Experimental results

- GaP (F-43m, zincblende, visible range): refractive index (measured) 3.17
- LiYF4 (at 1064 nm, in the basal plane): refractive index (measured) 1.45
- PbF2 (film, at 400 nm, depends on deposition conditions): refractive index (measured) 1.75
- BeAl2O4 (at 589 nm, greatest principal value): refractive index (measured) 1.756
- MgO (at 3303.3 nm, 296.45 K): refractive index (measured) 1.6853
- Cu (film, at 1500 nm, indicative, varies with preparation): refractive index (measured) 0.68
- MgFe2(OH)2(PO4)2(H2O)8 (at 589 nm, least principal value): refractive index (measured) 1.584
- W (at 1239.8 nm): refractive index (measured) 3.14
- NaBePO4 (at 671 nm, beryllonite, greatest principal value): refractive index (measured) 1.5579
- Al2(PO4)(OH)F2(H2O)7 (Fddd, at 589 nm, fluellite, least principal value): refractive index (measured) 1.473
- Gd3Sc2Ga3O12 (Ia-3d, at 1060 nm, garnet, Cr and Nd co-doped): refractive index (measured) 1.942
- NaF (at 656 nm, 298 K): refractive index (measured) 1.3244
- NaLa(SO4)2(H2O) (at 589 nm, along c): refractive index (measured) 1.586
- CsNd(SO4)2(H2O)4 (P21/c, at 665 nm, least principal value): refractive index (measured) 1.53
- RbIn(SO4)2(H2O)12 (at 656 nm, alum, relative to air, 276 to 286 K): refractive index (measured) 1.4613
- NaCl (yellow light): refractive index (measured) 1.53
- SnO2 (at 589 nm, cassiterite, along c): refractive index (measured) 2.093
- KH2PO4 (at 1500 nm, along c): refractive index (measured) 1.455
- Pr2(SO4)3(H2O)8 (monoclinic, single value): refractive index (measured) 1.54
- ZnS (F-43m, at 750 nm, sphalerite): refractive index (measured) 2.3232
- Co(NH3)4(NO2)2NO3 (trans isomer, middle principal value): refractive index (measured) 1.652
- AgBr (infrared ATR crystal): refractive index (measured) 2.23
- CdTe (infrared ATR material): refractive index (measured) 2.67
- LiKPt(CN)4(H2O)3 (at 589 nm, greatest principal value): refractive index (measured) 2.2916